Measured properties

[experimental] Cu2Ga4Te7 (F-43m, 1e+18 carriers per cm³, sphalerite, Hall, 300 K): hole mobility = 120 cm²/(V s)
[experimental] GaN (film, 3e+17 carriers per cm³, p-type, Mg-doped CVD film on c-sapphire, GaN buffer, 300 K): hole mobility = 10 cm²/(V s)